composition	Debye temperature (experimental) [K]
Sr (measured at about half the Debye temperature)	147
Be	925
Cu (from room-temperature elastic data, elastic)	332
ZnTe (high-temperature harmonic limit, extrapolated from heat capacity fit, natural isotopic composition, calorimetric)	262
Ta (at T about half the Debye temperature, calorimetric)	230
Al (from elastic data via Debye continuum formula, elastic)	402
Pt (mostly from very low temperature heat capacity, calorimetric)	240
GaP (F-43m, zincblende, 300 K)	460
Ba8Ni3Si43 (clathrate type-I, calorimetric)	415
Y2.9Ce0.1Fe5O12 (Fe at tetrahedral 24d site only)	464
ZnS (F-43m, zincblende, 300 K)	300
Ba8Ni3.8Si42.2 (Pm-3n, clathrate type-I, resistivity)	450
C (Fd-3m, diamond, low-temperature limit, near 0 K, calorimetric)	2230
CsI (elastic)	114
Mg (from liquid-helium-range heat capacity, calorimetric)	400
Sn (metallic, from Debye-Waller factor of 119Sn, above 120 K)	142